In the laboratory, PbTeO3 (at 589 nm, plumbotellurite, α, orthorhombic) shows a refractive index of 2.23. In the laboratory, Ca2Si2O6(H2O)3 (at 589 nm, crestmoreite, least principal value) shows a refractive index of 1.593. According to lab measurements, Zr (at 488 nm, in the basal plane) has a refractive index of 1.58. In the laboratory, Mg2B12O20(H2O)15 (at 589 nm, macallisterite, in the basal plane) shows a refractive index of 1.504. In the laboratory, Ca5(PO4)3F (at 589 nm, fluorapatite, along c, 297 K) shows a refractive index of 1.6321. According to lab measurements, Mg3B7O13Cl (at 589 nm, boracite, greatest principal value) has a refractive index of 1.668. According to lab measurements, NH4H2PO4 (at 546 nm, along c) has a refractive index of 1.48. According to lab measurements, NH4H2PO4 (at 633 nm, in the basal plane) has a refractive index of 1.52. In the laboratory, Al2O3 (at 706.5 nm, ruby, ruby, 0.05 wt% Cr, along c, 295 K) shows a refractive index of 1.755. In the laboratory, PdCl2 (at 589 nm, own structural type, least principal value) shows a refractive index of 2.145. In the laboratory, NiCl2(H2O)6 (at 589 nm, nickelbischofite, middle principal value) shows a refractive index of 1.617. According to lab measurements, BeAl2O4 (Pnma, at 589 nm, chrysoberyl, alexandrite variety, Cr-bearing, least principal value) has a refractive index of 1.746. According to lab measurements, CaAl2Si2O8 (at 589 nm, biaxial negative form, least principal value) has a refractive index of 1.5768. In the laboratory, ZnS (F-43m, at 589 nm, sphalerite, natural crystal, 0.15 wt% Fe) shows a refractive index of 2.37. In the laboratory, KSCN (Pbcm, at 589 nm, orthorhombic, middle principal value) shows a refractive index of 1.665. In the laboratory, FeAsO4(H2O)2 (Pbca, at 589 nm, scorodite, least principal value) shows a refractive index of 1.784. According to lab measurements, Nb0.67Ti0.33 (at 3000 nm, not annealed) has a refractive index of 6.48. In the laboratory, Be2SiO4 (R-3, at 589 nm, phenakite, relative to air, in the basal plane) shows a refractive index of 1.6539. According to lab measurements, ZrO2 (at 589 nm, monoclinic, least principal value) has a refractive index of 2.136. In the laboratory, H2O (at 6100 nm, ice, 150 K) shows a refractive index of 1.25. In the laboratory, LiF (at 2.584e+06 nm, 298 K) shows a refractive index of 3.02. According to lab measurements, Ca2ThSi8O20 (I422, at 589 nm, ekanite, along c) has a refractive index of 1.568. In the laboratory, Co(NO3)2(H2O)6 (C2/c, at 589 nm, greatest principal value) shows a refractive index of 1.547. According to lab measurements, ZnS (at 1060 nm, hexagonal, 298 K) has a refractive index of 2.3.